Values from experiment

compound, source, density [g/cm³]
"B4C (ceramic, hot-pressed, porosity below 0.5%, 21.7 mass% C)", lab-measured, 2.51
"CuFe6(PO4)4(OH)8(H2O)4 (P-1, chalcosiderite, measured specific gravity)", lab-measured, 3.22